Values from experiment

## BeO (powder, fired at 1700 C)
Measured results
refractive index: 1.718

## NaAlAsO4F (C2/c, at 589 nm, durangite, least principal value)
Measured results
refractive index: 1.634

## (PbMg0.3333Nb0.6667O3)0.65(PbTiO3)0.35 (at 1550 nm, along c, 353 K)
Measured results
refractive index: 2.497

## AlN (P63mc, film, at 532 nm, wurtzite, ALD polycrystalline film on Si (111))
Measured results
refractive index: 1.958

## Pd (at 579 nm, face-centered cubic)
Measured results
refractive index: 1.62

## PbO (Pbcm, at 671 nm, massicot (orthorhombic), greatest principal value)
Measured results
refractive index: 2.71

## Mg3B7O13Cl (at 589 nm, boracite, orthorhombic (below 265 C), greatest principal value)
Measured results
refractive index: 1.673

## BaAl2Si3O10(H2O)4 (at 535 nm, edingtonite, greatest principal value)
Measured results
refractive index: 1.5566

## Al2SiO5 (Pnnm, at 589 nm, andalusite, mean refractive index over directions)
Measured results
refractive index: 1.639

## AlAs (at indirect band gap photon energy)
Measured results
refractive index: 3.2

## ZnTe (film, at 550 nm, wavelength approximate)
Measured results
refractive index: 2.8

## PbSbO2Cl (Cmcm, at 671 nm, nadorite, Li light, Djebel Nador sample, middle principal value)
Measured results
refractive index: 2.35

## CsI (rounded value)
Measured results
refractive index: 1.7

## Fe0.95Mn0.05SiO3 (at 589 nm, clinoferrosilite, middle principal value)
Measured results
refractive index: 1.763

## Ca2BeSi2O7 (at 589 nm, least principal value)
Measured results
refractive index: 1.664

## KAlSi3O8 (C2/m, at 589 nm, sanidine, least principal value)
Measured results
refractive index: 1.521